Measured properties

Experiments find that Ba4(Nd0.7Bi0.3)9.33Ti18O54 (ceramic, at microwave (GHz) frequency) has a static permittivity of 114.1. Experiment gives MgF2 (ceramic, hot-pressed) a static permittivity of 5.1. Experiments find that Mg3Sm4Al44O75 (ceramic, magnetoplumbite, microwave frequency, nominal composition, minor unknown phase) has a static permittivity of 16.5. Experiment gives Si (at 10 MHz-1 GHz, 4.2 K) a static permittivity of 12.1. Experiment gives LiF (at 100 kHz, 298 K) a static permittivity of 9. Experiments find that Hf0.25Zr0.75TiO4 (ceramic, furnace-cooled (low) form) has a static permittivity of 42.4. Experiment gives Mg5Ta4O15 (ceramic, at 9.06 GHz) a static permittivity of 11. Experiments find that BeO (ceramic, 99% BeO, at 1 GHz, 298 K) has a static permittivity of 6.5.